Values from experiment

compound & method & heat capacity [cal/(mol K)] \\
\hline
ZnO & experiment & 9.6 \\